BN (hexagonal) by measurement -> Debye temperature 598 K
Te (low-temperature value) by measurement -> Debye temperature 139 K
Sb (rhombohedral) by measurement -> Debye temperature 211 K
In (I4/mmm, A6) by measurement -> Debye temperature 109 K
Ba8In15.6Ge28.2Sn2.2 (type-I clathrate, calorimetric) by measurement -> Debye temperature 203 K
AgCl (Fm-3m) by measurement -> Debye temperature 180 K
In (face-centered tetragonal, 0 K) by measurement -> Debye temperature 109 K
Al (low-temperature value) by measurement -> Debye temperature 428 K
Mo3Ir (Pm-3n, A15) by measurement -> Debye temperature 452 K
YFe2 (amorphous, Debye fit to recoilless fraction and centre shift) by measurement -> Debye temperature 280 K
KF (Fm-3m, NaCl structure, from room-temperature elastic constants, elastic, 298 K) by measurement -> Debye temperature 328 K
InAs by measurement -> Debye temperature 262 K
CdSnAs2 (from lattice thermal conductivity and specific heat near 4 K) by measurement -> Debye temperature 234 K
H2 (solid, ortho-hydrogen, for T near half the Debye temperature, calorimetric) by measurement -> Debye temperature 105 K
LiTaO3 (R3c, tantalum-rich crystal, diffraction) by measurement -> Debye temperature 452 K
Ta (representative value) by measurement -> Debye temperature 245 K
Cd (Debye fit to specific heat over the temperature range, calorimetric, 50 to 380 K) by measurement -> Debye temperature 168 K
Al by measurement -> Debye temperature 420 K
Mn (from liquid-helium-range heat capacity, calorimetric) by measurement -> Debye temperature 410 K
Y3Al5O12 by measurement -> Debye temperature 750 K
ZnSnAs2 (I-42d, chalcopyrite, 0 K value, calorimetric) by measurement -> Debye temperature 271 K
Pb (mostly from low-temperature calorimetry) by measurement -> Debye temperature 105 K
Th (Fm-3m, fcc) by measurement -> Debye temperature 170 K
Li (low temperature limit) by measurement -> Debye temperature 344 K